Experimental results

According to lab measurements, Pb9Sb8S21 (semseyite, monoclinic) has a unit cell of b = 11.96 Å. According to lab measurements, BaCuNd2O5 (P4/mbm) has a unit cell of a = 6.703 Å, c = 5.819 Å. In the laboratory, N2H5Br shows a unit cell of a = 12.85 Å, b = 4.54 Å, c = 11.94 Å. According to lab measurements, Nd1.1Fe2Co2B4 (rare-earth sublattice subcell of composite structure, 298 K) has a unit cell of c = 3.59 Å. In the laboratory, W2N (β (L'1)) shows a unit cell of a = 4.12 Å. In the laboratory, La2O2S (P-3m1, powder, hexagonal) shows a unit cell of a = 4.052 Å, c = 6.946 Å. According to lab measurements, NbN0.8O0.2 (Fm-3m, δ, B1 (NaCl)) has a unit cell of a = 4.32 Å. In the laboratory, MnWN2 (P63/mmc, powder, β) shows a unit cell of a = 2.922 Å, c = 10.897 Å.